[experimental] LaBr3 (hexagonal): density = 5.07 g/cm³
[experimental] CuFe2S3 (cubanite): density = 4.1 g/cm³
[experimental] CuFeS2 (I-42d, chalcopyrite, printed as specific gravity): density = 4.2 g/cm³
[experimental] ZnO (zincite, 293 K): density = 5.66 g/cm³
[experimental] H2O (ice VIII, high-pressure phase at atmospheric pressure, 100 K): density = 1.5 g/cm³
[experimental] Al5(PO4)3(SO4)(OH)4(H2O)4 (kribergite): density = 1.94 g/cm³
[experimental] Ca2SiO4 (Pna21, powder, α'L, 1333 K): density = 3.15 g/cm³
[experimental] Al2O3 (trigonal, 100 K): density = 3.9929 g/cm³
[experimental] KMn2(CrO4)2(OH)(H2O) (C2/m, natrochalcite type): density = 3.2 g/cm³
[experimental] Cu2HgSnS4 (tetragonal): density = 5.56 g/cm³
[experimental] Gd3Ga5O12 (garnet, Nd-doped): density = 7.1 g/cm³
[experimental] Y0.99Nd0.01VO4 (I41/amd, zircon, Nd-doped, nominally 1 at%): density = 4.22 g/cm³
[experimental] Zn4Si2O7(OH)2(H2O) (Imm2, hemimorphite, X-ray density from cell): density = 3.484 g/cm³
[experimental] Cu2MnSnS4 (tetragonal): density = 4.343 g/cm³
[experimental] Cu2(OH)3Cl (γ (hexagonal)): density = 3.75 g/cm³
[experimental] Mo2B (I4/mcm, CuAl2 type, theoretical (X-ray) density): density = 9.31 g/cm³
[experimental] Tl2CrO4: density = 6.91 g/cm³
[experimental] AgGaGe4S10 (orthorhombic): density = 3.402 g/cm³
[experimental] LiNH2 (tetragonal): density = 1.178 g/cm³
[experimental] UO2.201: density = 10.98 g/cm³
[experimental] VOF (P42/mnm, rutile, X-ray density): density = 4.41 g/cm³
[experimental] W (bcc): density = 19.32 g/cm³
[experimental] Sb2S3 (Pnma, stibnite, printed as specific gravity): density = 4.63 g/cm³
[experimental] Na2SnS3 (α (low-temperature), monoclinic, calculated from X-ray cell): density = 3.43 g/cm³
[experimental] CsAl4Be4B11O25(OH)4 (rhodizite): density = 3.44 g/cm³
[experimental] HfSi2 (rhombic, theoretical density from lattice): density = 8.03 g/cm³
[experimental] Ca2(CrO4)(IO3)2 (dietzeite): density = 3.7 g/cm³
[experimental] TiO0.69 (NaCl-related): density = 4.992 g/cm³
[experimental] P4S9: density = 2.08 g/cm³
[experimental] ZnAl2S4 (Fd-3m, spinel): density = 3.28 g/cm³
[experimental] Ga1.16In0.84Se3 (P63mc, wurtzite): density = 5.22 g/cm³
[experimental] PbBr2 (273 K): density = 6.676 g/cm³